{"formula": "OsF6", "source": "measured", "standard entropy [J/(mol K)]": 246}
{"formula": "Na2Mg3Al2Si8O22(OH)2 (C2/m, glaucophane, 298 K)", "source": "measured", "standard entropy [J/(mol K)]": 535}
{"formula": "Na2SO4 (V, 298 K)", "source": "measured", "standard entropy [J/(mol K)]": 149.64}
{"formula": "V5Si3 (tetragonal, 298 K)", "source": "measured", "standard entropy [J/(mol K)]": 178.2}
{"formula": "Hg2Cl2 (calomel, 298 K)", "source": "measured", "standard entropy [J/(mol K)]": 195.8}
{"formula": "(NH4)2SiF6 (cubic)", "source": "measured", "standard entropy [J/(mol K)]": 284}
{"formula": "KClO3 (298 K)", "source": "measured", "standard entropy [J/(mol K)]": 142.97}
{"formula": "Ca4Al2(CO3)(OH)12(H2O)3 (AFm, 298 K)", "source": "measured", "standard entropy [J/(mol K)]": 640.6}
{"formula": "CaCO3 (orthorhombic)", "source": "measured", "standard entropy [J/(mol K)]": 88}
{"formula": "CaCO3 (298 K)", "source": "measured", "standard entropy [J/(mol K)]": 88.7}
{"formula": "CaSiO3 (pseudowollastonite, 298.15 K)", "source": "measured", "standard entropy [J/(mol K)]": 87.446}
{"formula": "Fe3C (from free-energy function at 298.15 K, 298.15 K)", "source": "measured", "standard entropy [J/(mol K)]": 101}
{"formula": "Nb (298.15 K)", "source": "measured", "standard entropy [J/(mol K)]": 36.4}
{"formula": "Ge4Sb2Te7 (layered tetradymite-like, silver-saturated, extrapolated from 455-505 K, 298 K)", "source": "measured", "standard entropy [J/(mol K)]": 508.32}
{"formula": "K2PtCl6 (298 K)", "source": "measured", "standard entropy [J/(mol K)]": 333.8}
{"formula": "Na4P2O7 (298 K)", "source": "measured", "standard entropy [J/(mol K)]": 270}
{"formula": "Tm (P63/mmc, hcp, 298 K)", "source": "measured", "standard entropy [J/(mol K)]": 74}
{"formula": "As (298 K)", "source": "measured", "standard entropy [J/(mol K)]": 35.63}
{"formula": "NaNO3 (298 K)", "source": "measured", "standard entropy [J/(mol K)]": 117}
{"formula": "CsOH (298.15 K)", "source": "measured", "standard entropy [J/(mol K)]": 104.2}
{"formula": "BaO (298 K)", "source": "measured", "standard entropy [J/(mol K)]": 70}
{"formula": "WO2Cl2 (Immm, 298.15 K)", "source": "measured", "standard entropy [J/(mol K)]": 200.8}
{"formula": "AsI3 (R-3, D0_5, trigonal, 298 K)", "source": "measured", "standard entropy [J/(mol K)]": 213.1}
{"formula": "NaI (298 K)", "source": "measured", "standard entropy [J/(mol K)]": 98.33}